Experimental results

Researchers measured EuNi5 (P6/mmm, CaCu5 type) and found that its unit cell is a = 4.911 Å, c = 3.965 Å.